Measured properties

- Cs3(UO2)2(PO4)O2: monoclinic angle β (measured) 114.61 °
- RbPO3 (powder, II): monoclinic angle β (measured) 82.5 °
- Pb2Zn(OH)4(SO4)(H2O) (cherokeeite): monoclinic angle β (measured) 115.44 °
- As4S5 (uzonite): monoclinic angle β (measured) 101 °
- AsS (realgar): monoclinic angle β (measured) 106.6 °
- SmTaO4 (monoclinic): monoclinic angle β (measured) 94.73 °
- XeF4 (monoclinic): monoclinic angle β (measured) 99.6 °
- KFe2(PO4)2: monoclinic angle β (measured) 115.87 °
- Ca7.97Mg9.47Fe0.56P12O48 (stanfieldite, natural meteorite crystal, composition from structure refinement): monoclinic angle β (measured) 99.954 °
- (NH4)2Fe(SO4)2(H2O)6 (mohrite): monoclinic angle β (measured) 106.9 °
- RhSbAs (CoSb2 type): monoclinic angle β (measured) 115.4 °
- VBr3(H2O)6: monoclinic angle β (measured) 96.15 °
- Pb8O2(SO4)(Si4O13) (monoclinic): monoclinic angle β (measured) 89.68 °
- CaSnSiO5 (malayaite, natural): monoclinic angle β (measured) 113.3 °
- FeAsS (arsenopyrite): monoclinic angle β (measured) 90 °
- Ca2SiO4(H2O) (hillebrandite): monoclinic angle β (measured) 90 °